{"formula": "CaTiSiO5 (at 589 nm, sphene, middle principal value)", "source": "lab-measured", "refractive index": 1.907}
{"formula": "Zn2PO4(OH) (at 589 nm, tarbuttite, least principal value)", "source": "lab-measured", "refractive index": 1.66}
{"formula": "CaTh(PO4)2 (at 589 nm, brabantite)", "source": "lab-measured", "refractive index": 1.78}
{"formula": "SbBr3 (at 589 nm, orthorhombic, 298 K)", "source": "lab-measured", "refractive index": 1.74}
{"formula": "Ca0.86Fe1.14Si2O6 (at 589 nm, clinopyroxene, middle principal value)", "source": "lab-measured", "refractive index": 1.745}
{"formula": "SrF2 (Fm-3m, fluorite, Nd-doped laser crystal)", "source": "lab-measured", "refractive index": 1.44}
{"formula": "Sb2O4 (Pna21, at 589 nm, least principal value)", "source": "lab-measured", "refractive index": 1.83}
{"formula": "Ag3AsS3 (at 589 nm, proustite, least principal value)", "source": "lab-measured", "refractive index": 2.792}
{"formula": "MgSO4(H2O)7 (epsomite, mean of principal indices)", "source": "lab-measured", "refractive index": 1.45}
{"formula": "ZnS (at 2000 nm)", "source": "lab-measured", "refractive index": 2.2653}
{"formula": "K3Cr(CN)6 (P21/c, at 589 nm, greatest principal value)", "source": "lab-measured", "refractive index": 1.5379}
{"formula": "BaTe (at 589 nm)", "source": "lab-measured", "refractive index": 2.44}